Experimental results

- Ca (Fm-3m, α, fcc): heat capacity (lab-measured) 25.9 J/(mol K)
- Mg2SiO4 (Pnma, forsterite, 298.15 K): heat capacity (lab-measured) 118.72 J/(mol K)
- Cr (298 K): heat capacity (lab-measured) 23.27 J/(mol K)
- Y2O3 (298 K): heat capacity (lab-measured) 103 J/(mol K)
- Nb5Si3 (298.15 K): heat capacity (lab-measured) 181.4 J/(mol K)
- Ta (bcc): heat capacity (lab-measured) 25.01 J/(mol K)
- PbSe (Fm-3m, clausthalite): heat capacity (lab-measured) 50 J/(mol K)
- Sr3U11O36 (powder, 298.15 K): heat capacity (lab-measured) 1064.2 J/(mol K)
- TeO2 (298 K): heat capacity (lab-measured) 63.9 J/(mol K)
- BaO: heat capacity (lab-measured) 47.78 J/(mol K)
- Sn (historical Dulong-Petit data): heat capacity (lab-measured) 25.5 J/(mol K)
- Cu (approximate, 293 K): heat capacity (lab-measured) 24.1 J/(mol K)